Measured properties

Researchers measured MnBr2(H2O)2 (C2/m, CoCl2·2H2O type, monoclinic, shorter of two Mn-Br distances in chain, for Mn-Br, 298 K) and found that its bond length is 2.675 Å. When Ag2MoO4 (Fd-3m, spinel, for Ag-O) is measured, the bond length is 2.43 Å. When InOBr (Pmmn, FeOCl type, for In-Br) is measured, the bond length is 2.64 Å. Researchers measured BaGeO3 (terminal (non-bridging) oxygen, for Ge-O) and found that its bond length is 1.71 Å. When CuPbAsS3 (Pmn21, seligmannite, shortest Cu-S distance, for Cu-S) is measured, the bond length is 2.261 Å. When SrH2 (orthorhombic, for Sr-H) is measured, the bond length is 2.49 Å. When W (β (cubic), for W-W) is measured, the bond length is 2.52 Å. When CaMg(CO3)2 (R-3, dolomite, for Mg-O) is measured, the bond length is 2.087 Å. Researchers measured NaCl (Fm-3m, NaCl type, for Na-Cl) and found that its bond length is 2.8 Å. Researchers measured CsXeF7 (shortest Xe-F, in octahedral part of capped octahedral anion, for Xe-F) and found that its bond length is 1.93 Å. Researchers measured Si (tetrahedral structure, for Si-Si) and found that its bond length is 2.35 Å. When CaMgSiO4 (Pnma, olivine, mean of M(2) octahedron, for Ca-O) is measured, the bond length is 2.364 Å. When Er (for Er-Er) is measured, the bond length is 3.468 Å. Researchers measured CsH (Fm-3m, NaCl type (B1), for Cs-H) and found that its bond length is 3.195 Å. Researchers measured K3W2Cl9 (P63/m, shorter of two W-Cl distances, for W-Cl) and found that its bond length is 2.4 Å. When Hg (rhombohedral, for Hg-Hg, 227 K) is measured, the bond length is 3.006 Å.